Experiment gives PuPO4 (powder, monazite, 298 K) a unit cell of a = 6.75 Å, b = 6.97 Å, c = 6.43 Å.
Experiment gives CaLa0.5Nb0.5O3 (monoclinic perovskite) a unit cell of a = 4.07 Å, b = 4.07 Å, c = 4.07 Å.
Experiments find that NaLaSe2 (Fm-3m, NaCl type) has a unit cell of a = 6.105 Å.
Experiment gives NbP (α, tetragonal) a unit cell of a = 3.32 Å.
Experiments find that NpC (Fm-3m, NaCl type) has a unit cell of a = 4.992 Å.
Experiments find that CaGa2 (P6/mmm, C32) has a unit cell of a = 4.32 Å, c = 4.32 Å.
Experiment gives SrSn0.1Fe0.9O3 (Pm-3m, powder, cubic perovskite, oxygen-deficient) a unit cell of a = 3.897 Å.
Experiments find that In2Mo6Te6 (P63/m, powder, Tl2Mo6Se6 type) has a unit cell of a = 9.326 Å, c = 4.59 Å.